[measured] Si (polycrystal, polysilicon process film): thermal conductivity = 30 W/(m K)